Values from experiment

compound, source, spin-wave stiffness [meV Å²]
"Fe0.406Ni0.594 (extrapolated to 0 K, 0 K)", experimental, 300
Fe20Ni60B19P1 (amorphous), experimental, 80
Fe75P15C10 (amorphous), experimental, 149
Fe75P15C10 (amorphous), experimental, 150
(Fe0.40Ni0.60)75P16B6Al3 (amorphous), experimental, 62
Fe86B14 (amorphous), experimental, 131
"LaCo13 (Fm-3c, NaZn13 type)", experimental, 418
Fe83B16.5Si0.5 (amorphous), experimental, 125
"Ni (D0, low-temperature limit)", experimental, 393
Co2MnAl, experimental, 140